Task: give the experimental result for BeO (P63mc, wurtzite).
Answer: static permittivity 7.74

Q: What static permittivity has been measured for CaSO4(H2O)2 (gypsum, at 75 cm wavelength, along principal axis II in the ac plane, perpendicular to axis I)?
A: 5.04.

Task: give the experimental result for PbZr0.52Ti0.48O3 (film, tetragonal perovskite, at 1 kHz, sputtered 0.3 um film, 298 K).
Answer: static permittivity 588

Q: What static permittivity has been measured for ZrTiO4 (ceramic, ordered (low-temperature form), at 8.7 GHz, 94% dense, slow cooled, cation-ordered)?
A: 38.3.

Task: give the experimental result for CaO.
Answer: static permittivity 11.1

Task: give the experimental result for MgSO4(H2O)7 (orthorhombic, static (infinite wavelength), along a).
Answer: static permittivity 5.26

Q: What static permittivity has been measured for Mg2SiO4 (Pnma, forsterite, at 1 MHz, 298 K)?
A: 6.22.

Q: What static permittivity has been measured for CaMg(CO3)2 (dolomite, at 100 MHz, in the basal plane, 298 K)?
A: 8.

Q: What static permittivity has been measured for Pb(Zr0.52Ti0.48)O3 (ceramic, perovskite, poled ceramic, perpendicular to poling axis, constant stress, in the basal plane, 298 K)?
A: 1180.

Task: give the experimental result for KTiOAsO4 (orthorhombic, unclamped, along y).
Answer: static permittivity 12

Task: give the experimental result for PbSe (rock salt, 300 K).
Answer: static permittivity 210

Q: What static permittivity has been measured for Ca0.7La0.15Nd0.15Ti0.7Ga0.15Al0.15O3 (perovskite, at microwave frequency)?
A: 45.2.

Task: give the experimental result for Ge (Fd-3m, diamond, approximate value).
Answer: static permittivity 16

Task: give the experimental result for Y2O3 (film, cubic, sputtered, annealed at 600 C in N2).
Answer: static permittivity 12

Q: What static permittivity has been measured for K3Li2Ta1.65Nb3.35O15 (tetragonal tungsten bronze, along c, 298 K)?
A: 207.

Q: What static permittivity has been measured for Al6Si2O13 (mullite, microwave or radio frequency)?
A: 7.